Experiment gives La0.5Sr1.5MnO4 (CE-type antiferromagnetic ordering) a Néel temperature of 120 K.